Measured properties

As measured, LiB3O5 (Pna21, at 365 nm, greatest principal value) is found to have a refractive index of 1.6.

As measured, ZrSiO4 (at 589 nm, zircon, 293 K) is found to have a refractive index of 1.9.

As measured, NH4Ga(SO4)2(H2O)12 (at 431 nm, alum, 288 to 294 K) is found to have a refractive index of 1.5.

Mg0.23Zn0.77O (film, at 636 nm, hexagonal, on quartz substrate) was studied experimentally, and its refractive index equals 1.9.